Reported measurements

Sn (Fd-3m, α (diamond structure), degenerate with LO, 298 K) was studied experimentally, and its zone-centre TO phonon equals 196 cm⁻¹. As measured, NaCl (Fm-3m, rock salt) is found to have a zone-centre TO phonon of 165 cm⁻¹. InSb (298 K) was studied experimentally, and its zone-centre TO phonon equals 179.1 cm⁻¹. Si was studied experimentally, and its zone-centre TO phonon equals 520 cm⁻¹.